Mg1.86Fe1.08Ca0.06Al2Si3O12 (garnet, 298 K) by measurement -> elastic constant C11 301 GPa
SiC (hexagonal (4H, 6H), one value given for both 4H and 6H) by measurement -> elastic constant C11 502 GPa